Values from experiment

In the laboratory, CrO2 (P42/mnm, rutile, 298 K) shows a unit cell of a = 4.422 Å, c = 2.918 Å.
According to lab measurements, La2Fe7Al10 (R-3m, Th2Zn17 type, approximate composition, end of homogeneity range) has a unit cell of a = 8.99 Å, c = 13.04 Å.
In the laboratory, BaFe12O19 (P63/mmc, film, 50 nm film annealed 10 min) shows a unit cell of a = 5.885 Å, c = 23.12 Å.
In the laboratory, BaTiO3 (perovskite (E2_1), indexed as cubic perovskite type) shows a unit cell of a = 3.98 Å.
In the laboratory, Bi5AgNb4O18 shows a unit cell of a = 5.492 Å, b = 5.475 Å, c = 24.928 Å.
According to lab measurements, BaFe1.95Cr0.05As2 (I4/mmm, powder, ThCr2Si2 type, tetragonal, 298 K) has a unit cell of a = 3.962 Å, c = 13.076 Å.
In the laboratory, InAs (F-43m, zincblende) shows a unit cell of a = 6.036 Å.
According to lab measurements, Tl (hexagonal) has a unit cell of a = 3.45 Å, c = 5.514 Å.
According to lab measurements, V5O9 (triclinic Magnéli phase, A-1 cell setting, 298 K) has a unit cell of a = 5.472 Å, b = 7.003 Å, c = 8.727 Å.
According to lab measurements, La7O6(BO3)(PO4)2 (monoclinic) has a unit cell of a = 7.019 Å.
According to lab measurements, BaTiO3 (Pm-3m, cubic, 474 K) has a unit cell of a = 4.012 Å.
According to lab measurements, Sr2(BN2)Cl (orthorhombic) has a unit cell of a = 12.408 Å.
In the laboratory, CsPbI3 (orthorhombic perovskite) shows a unit cell of b = 8.58 Å.
According to lab measurements, ZnGeO3 (powder, orthorhombic high-pressure phase, quenched to 1 bar, 298 K) has a unit cell of a = 5.022 Å, b = 5.194 Å, c = 7.538 Å.
According to lab measurements, Zn (P63/mmc, hcp) has a unit cell of a = 2.66 Å, c = 4.96 Å.
According to lab measurements, Cu6TlSe4 (sabatierite) has a unit cell of a = 3.986 Å, b = 5.624 Å, c = 9.778 Å.
In the laboratory, EuBa2Cu3O7 (nominal O7) shows a unit cell of b = 3.901 Å.
In the laboratory, Li3TiF6 (β (β-Li3VF6 type)) shows a unit cell of a = 14.45 Å, b = 8.8 Å, c = 10.12 Å.
According to lab measurements, Zn2Sn0.3Ti0.7O4 (Fd-3m, spinel) has a unit cell of a = 8.527 Å.
In the laboratory, BaYb0.5Ta0.5O3 ((NH4)3FeF6 type) shows a unit cell of a = 8.39 Å.
According to lab measurements, NiMn (P4/mmm, L1_0) has a unit cell of a = 3.7 Å, c = 3.54 Å.
In the laboratory, K2SO4 (P63/mmc, α, 847 K) shows a unit cell of a = 5.886 Å, c = 8.118 Å.
According to lab measurements, TlErS2 (monoclinic, unique axis c) has a unit cell of a = 6.96 Å, b = 15.94 Å, c = 4.02 Å.
According to lab measurements, PrBa2Cu3O7 (orthorhombic 123 structure, oxygen content 7-δ) has a unit cell of c = 11.66 Å.
In the laboratory, Cr (bulk) shows a unit cell of a = 2.88 Å.
According to lab measurements, Cu2MnSiS4 (orthorhombic) has a unit cell of c = 6.193 Å.
According to lab measurements, Mn6Si (R-3) has a unit cell of a = 10.895 Å, c = 19.207 Å.
In the laboratory, Tl2LiVF6 (R-3m, 12L elpasolite, Cs2NaCrF6 type, metastable high-pressure form) shows a unit cell of a = 5.94 Å, c = 29.02 Å.
According to lab measurements, CsBr (Pm-3m, powder, CsCl type, 301 K) has a unit cell of a = 4.295 Å.
In the laboratory, Pt2Ge (P-62m, Fe2P type) shows a unit cell of a = 6.68 Å, c = 3.53 Å.
According to lab measurements, Na6(H2O)8(ZnPO4)6 (P-43n, sodalite, 298 K) has a unit cell of a = 8.836 Å.
According to lab measurements, LiFeP2O7 has a unit cell of a = 6.938 Å, b = 8.079 Å, c = 4.825 Å.